According to lab measurements, GaN (film, GaN grown on AlN, MBE on SiC, with AlN) has a size of the valence band offset of 0.8 eV. According to lab measurements, TiO2 (film, anatase, amorphous interfacial layer present, with Si, Si's edge is higher) has a size of the valence band offset of 1 eV. In the laboratory, Ge ((100) face, Ge grown on c(8x2) GaAs at 425 C, with GaAs) shows a size of the valence band offset of 0.52 eV. In the laboratory, Ge (n-Ge on p-GaAs heterojunction, with GaAs) shows a size of the valence band offset of 0.6 eV. According to lab measurements, Si (Si grown on Ge, approximate, not strain-free, with Ge) has a size of the valence band offset of 0.22 eV. In the laboratory, ZnTe (amorphous Si on cleaved ZnTe, with Si, Si's edge is higher) shows a size of the valence band offset of 0.85 eV. According to lab measurements, ZnSe (with MnSe) has a size of the valence band offset of 0.17 eV. In the laboratory, Si (strained Si on Ge(001), calculated deformation potentials used, with Ge) shows a size of the valence band offset of 0.17 eV. According to lab measurements, CdTe (with Ge) has a size of the valence band offset of 0.85 eV. According to lab measurements, GaAs ((100) face, GaAs on InAs(100), with InAs, InAs's edge is higher) has a size of the valence band offset of 0.17 eV. In the laboratory, ZnSe (with Ge, Ge's edge is higher) shows a size of the valence band offset of 1.4 eV. In the laboratory, Al2O3 (film, ALD film, with Al0.25Ga0.75N, Al0.25Ga0.75N's edge is higher) shows a size of the valence band offset of 0.9 eV. In the laboratory, PbTe (film, superlattices with relaxed layers, from multilayer conductivity analysis, with PbS, 77 K) shows a size of the valence band offset of 0.32 eV. In the laboratory, GaAs ((100) face, GaAs 4x6 starting surface, Ge grown in As4, with Ge) shows a size of the valence band offset of 0.44 eV. In the laboratory, Al2O3 (film, with Si) shows a size of the valence band offset of 2.9 eV. According to lab measurements, InAs (between top valence levels, with GaSb, GaSb's edge is higher) has a size of the valence band offset of 0.46 eV. According to lab measurements, GaAs ((001) face, MgO on GaAs(001), with MgO) has a size of the valence band offset of 4.2 eV. According to lab measurements, BeTe (film, with ZnSe, BeTe's edge is higher) has a size of the valence band offset of 0.9 eV. According to lab measurements, GaP ((110) face, no intralayer, with Si, Si's edge is higher) has a size of the valence band offset of 1 eV. According to lab measurements, InAs ((100) face, 15 A InAs layer on GaAs(100), with GaAs) has a size of the valence band offset of 0.17 eV. According to lab measurements, InN (with GaN) has a size of the valence band offset of 0.58 eV. According to lab measurements, Ge ((110) face, with GaAs, Ge's edge is higher) has a size of the valence band offset of 0.4 eV. According to lab measurements, GaSb ((110) face, amorphous Ge on GaSb(110), with Ge, Ge's edge is higher) has a size of the valence band offset of 0.2 eV. In the laboratory, Si (film, B-doped hydrogenated microcrystalline Si on Al-doped ZnO, corrected for band bending, with ZnO, Si's edge is higher) shows a size of the valence band offset of 3.4 eV.